Measured properties

Task: give the experimental result for BaCl2(H2O)2 (297 K).
Answer: density 3097 kg/m³

Task: give the experimental result for Zn (P63/mmc, hcp, 293 K).
Answer: density 7100 kg/m³

Task: give the experimental result for S (approximate average value, 293 K).
Answer: density 2100 kg/m³

Task: give the experimental result for C0.53H0.47 (amorphous, film, a-C:H, dc anode PECVD).
Answer: density 1460 kg/m³